HKMg2B12O16(OH)10(H2O)4 (kaliborite) was studied experimentally, and its monoclinic angle β equals 100 °.